In the laboratory, Y3Al5O12 (cubic) shows a thermal conductivity of 13 W/(m K). According to lab measurements, Ni (673 K) has a thermal conductivity of 59.5 W/(m K). In the laboratory, TiC (ceramic, 400 K) shows a thermal conductivity of 33 W/(m K). According to lab measurements, BeO (ceramic, 99.5% purity) has a thermal conductivity of 259 W/(m K). In the laboratory, SiC (ceramic, α, pressureless-sintered dense commercial ceramic) shows a thermal conductivity of 83 W/(m K). In the laboratory, V5Si3 (293 K) shows a thermal conductivity of 12.56 W/(m K). In the laboratory, KCl (300 K) shows a thermal conductivity of 7.11 W/(m K). According to lab measurements, KI (polycrystal, pressed compact, 273 K) has a thermal conductivity of 3.06 W/(m K). In the laboratory, K2Cr2O7 (heat flow perpendicular to main crystal axis, 83 K) shows a thermal conductivity of 1.7 W/(m K). According to lab measurements, PbS (lattice part, extrapolated to zero carrier concentration) has a thermal conductivity of 2.38 W/(m K). In the laboratory, Si0.8Ge0.2 (polycrystal, lattice part, heavily doped n-type, grain size 1-10 um, 298 K) shows a thermal conductivity of 3.8 W/(m K). In the laboratory, Ba7.77Al15.16Si31.07 (clathrate, lattice part, electronic part subtracted by Wiedemann-Franz, 298 K) shows a thermal conductivity of 1.2 W/(m K). According to lab measurements, SiC (ceramic, sintered, 300 to 600 K) has a thermal conductivity of 90 W/(m K). In the laboratory, Al2O3 (588 K) shows a thermal conductivity of 15.5 W/(m K). According to lab measurements, Cu (ultra-pure, 173 K) has a thermal conductivity of 413 W/(m K). In the laboratory, BeO (ceramic, ceramic of density 2.80, 298 K) shows a thermal conductivity of 159.1 W/(m K). According to lab measurements, Si0.7Ge0.3 (p-type, resistivity 1.14e-5 ohm m, 300 K) has a thermal conductivity of 4.9 W/(m K). In the laboratory, C (monolayer, graphene, supported on SiO2, exfoliated, in the basal plane, 298 K) shows a thermal conductivity of 600 W/(m K). According to lab measurements, Ti (573 K) has a thermal conductivity of 14.8 W/(m K). In the laboratory, Mg (hcp, 293 K) shows a thermal conductivity of 154.84 W/(m K). According to lab measurements, ZrB2 (ceramic, hot-pressed, single value quoted for tests over this range, 295 to 2273 K) has a thermal conductivity of 87 W/(m K). In the laboratory, Pr (polycrystal, 80 K) shows a thermal conductivity of 6.9 W/(m K). According to lab measurements, SrSO4 (celestite, crystal orientation unknown, 373 K) has a thermal conductivity of 1.55 W/(m K). According to lab measurements, TaN (ε) has a thermal conductivity of 8.31 W/(m K).